Laboratory data

Experiments find that TiC (Fm-3m, NaCl type, 100 g load) has a Knoop hardness of 2470 kgf/mm².
Experiments find that SiO2 (quartz, along c) has a Knoop hardness of 790 kgf/mm².
Experiment gives MoB2 (P6/mmm, AlB2 type, 100 g load) a Knoop hardness of 1200 kgf/mm².
Experiments find that LiF (Fm-3m, (110) face, rocksalt, along [1-11]) has a Knoop hardness of 97 kgf/mm².